According to lab measurements, U (gamma, for U, 1073 to 1323 K) has a diffusion prefactor D0 of 0.0018 cm²/s. In the laboratory, Ni (for W) shows a diffusion prefactor D0 of 2.9 cm²/s. In the laboratory, SiO2 (amorphous, film, thermal oxide, Cu ions, field 1.0 MV/cm, for Cu) shows a diffusion prefactor D0 of 0.00222 cm²/s. In the laboratory, Ge (for In) shows a diffusion prefactor D0 of 10 cm²/s.